Values from experiment

NiFe2O4 (saturation moment at 0 K, 0 K) | experimental | saturation moment per atom 0.329 μB
Mn4N (Pm-3m, ferromagnetic component at 300 K, 300 K) | experimental | saturation moment per atom 0.162 μB